In the laboratory, ZnSO4(H2O)7 (P212121, goslarite, 298 K) shows a standard entropy of 388.7 J/(mol K).
According to lab measurements, Cu5FeS4 (bornite, 298.15 K) has a standard entropy of 380.7 J/(mol K).
In the laboratory, Ca3(PO4)2 (β, 298 K) shows a standard entropy of 236 J/(mol K).
According to lab measurements, MoO3 (298.15 K) has a standard entropy of 77.76 J/(mol K).
According to lab measurements, GaTe (298 K) has a standard entropy of 85.4 J/(mol K).
In the laboratory, K2SO4 (298 K) shows a standard entropy of 175.7 J/(mol K).
According to lab measurements, MnB (orthorhombic, 298 K) has a standard entropy of 36 J/(mol K).
In the laboratory, Ca3Sb2 (298 K) shows a standard entropy of 157.4 J/(mol K).
According to lab measurements, BiCl3 (298 K) has a standard entropy of 191.6 J/(mol K).
According to lab measurements, MnCO3 has a standard entropy of 98.03 J/(mol K).
According to lab measurements, Ca (Fm-3m, alpha, fcc, 298.15 K) has a standard entropy of 41.588 J/(mol K).
According to lab measurements, NaCa2Mg4Al3Si6O22(OH)2 (C2/m, pargasite, 298 K) has a standard entropy of 591 J/(mol K).
According to lab measurements, Ca2Al2(OH)10(H2O)2.5 (298 K) has a standard entropy of 450 J/(mol K).
According to lab measurements, UAl2 (cubic, 298 K) has a standard entropy of 97.5 J/(mol K).
In the laboratory, Mn4Si7 (298 K) shows a standard entropy of 228.1 J/(mol K).
In the laboratory, Ti (P63/mmc, hcp, 298 K) shows a standard entropy of 30.66 J/(mol K).